Laboratory data

Measurements on PrCl3(H2O)7 (triclinic) yield a melting point of 115 °C.
Measurements on Ca4GdO(BO3)3 (Cm, Yb-doped) yield a melting point of 1480 °C.
By experiment, one obtains for TaB2 (hexagonal) a melting point of 3040 °C.
By experiment, one obtains for In (tetragonal) a melting point of 156 °C.
Measurements on WO3 (orthorhombic) yield a melting point of 1470 °C.
By experiment, one obtains for Pu (ε, high-purity sample, on heating) a melting point of 634 °C.
Measurements on Na2H2P2O6 yield a melting point of 250 °C.
By experiment, one obtains for NaErF4 (incongruent) a melting point of 702 °C.
By experiment, one obtains for KNO2 a melting point of 440 °C.
By experiment, one obtains for PbFCl a melting point of 608 °C.
Measurements on TaC (face-centered cubic) yield a melting point of 3880 °C.
By experiment, one obtains for K1.46Sn3.09Bi7.45Se15 (monoclinic) a melting point of 662 °C.
By experiment, one obtains for P (white (yellow) phosphorus) a melting point of 44 °C.
Measurements on LiF (Fm-3m, NaCl type) yield a melting point of 840 °C.
By experiment, one obtains for TiN (approximate) a melting point of 2950 °C.
Measurements on Sm2O3 (Ia-3, cubic, Mn2O3 type) yield a melting point of 2350 °C.
By experiment, one obtains for Ba3Ge2O4Te3 (trigonal, incongruent) a melting point of 1020 °C.
Measurements on Ag2S (argentite, cubic) yield a melting point of 825 °C.
By experiment, one obtains for NH4I (Fm-3m, rock-salt (B1)) a melting point of 551 °C.
By experiment, one obtains for SiBr4 (cubic) a melting point of 5.4 °C.
By experiment, one obtains for Y a melting point of 1520 °C.
Measurements on KCuCl3 yield a melting point of 364 °C.
Measurements on Al (EC grade conductor aluminum) yield a melting point of 660 °C.
By experiment, one obtains for SeO3 (tetragonal) a melting point of 118 °C.